Experimental results

composition & method & melting point [K] \\
\hline
LiGaSe2 & experiment & 1119 \\
InSe & experiment & 890 \\
LaSn3 (fcc) & experiment & 1410 \\
CuGaTe2 & experiment & 1140 \\